Reported measurements

H2O (ice, 213 K) | experimental | density 924 kg/m³
SnO2 (tetragonal) | experimental | density 6950 kg/m³
Na2SO4(H2O)10 | experimental | density 1458 kg/m³
CO2 (solid, 183 K) | experimental | density 1582 kg/m³
Al2O3 (R-3c, ceramic, corundum, bulk density) | experimental | density 3900 kg/m³
LaCrO3 (theoretical density from lattice constants, 298 K) | experimental | density 6770 kg/m³
SiC (approximate) | experimental | density 3210 kg/m³
Al2O3 (ceramic, alumina, 300 K) | experimental | density 3970 kg/m³